Experimental results

Cs3La(NH2)6(NH3) (P21/n setting) by measurement -> unit cell a = 7.16 Å, b = 12.36 Å, c = 15.6 Å